Reported measurements

compound	ionisation energy (measured) [eV]
GaAs (photoemission threshold)	5.5
SrF2 (printed as work function, counted from valence band top)	11
Ge ((111) face, photoelectric threshold, freshly vacuum-cleaved, p-type)	4.8